Measured properties

- GaAs (acceptor, hole trap HB4, seen in Cu-doped material, for Cu): defect level above the valence band (lab-measured) 440 meV
- Si (acceptor, 0/-, substitutional, for Tl): defect level above the valence band (lab-measured) 250 meV
- Al0.7Ga0.3N (film, acceptor, activation energy, corrected for T^-3/2 mobility, for Mg, 450 to 800 K): defect level above the valence band (lab-measured) 396 meV
- Si (interstitial Fe (tentative assignment), hole trap activation energy, CZ, annealed 900 C 10 s, for Fe): defect level above the valence band (lab-measured) 450 meV